formula & method & shear modulus [GPa] \\
\hline
SrTiO3 (perovskite, isotropic aggregate) & experiment & 117 \\
Pd (fcc, 293 K) & experiment & 50 \\